Measured properties

AgCl (Fm-3m, rocksalt, jump types not distinguished, Debye-Hückel interactions included, for Ag) | lab-measured | interstitial migration energy 0.055 eV
AgCl (Fm-3m, rocksalt, jump types not distinguished, Debye-Hückel corrected, for Ag) | lab-measured | interstitial migration energy 0.055 eV
CaF2 (for F) | lab-measured | interstitial migration energy 0.91 eV
Ag (average of experimental values, for Ag) | lab-measured | interstitial migration energy 0.1 eV
Al2O3 (for Al, in the basal plane) | lab-measured | interstitial migration energy 4.39 eV
BaF2 (Fm-3m, fluorite, anion interstitial motion enthalpy, for F) | lab-measured | interstitial migration energy 0.7 eV
Fe (Im-3m, α, after neutron irradiation, for Fe) | lab-measured | interstitial migration energy 0.25 eV
AgCl (collinear interstitialcy jump enthalpy, for Ag) | lab-measured | interstitial migration energy 0.018 eV
SrF2 (Fm-3m, fluorite, for F) | lab-measured | interstitial migration energy 0.82 eV
BaF2 (Fm-3m, fluorite, for F) | lab-measured | interstitial migration energy 0.76 eV
AgBr (collinear interstitialcy process, for Ag) | lab-measured | interstitial migration energy 0.06 eV
Ag0.9186Zn0.0814 (self-interstitial) | lab-measured | interstitial migration energy 0.46 eV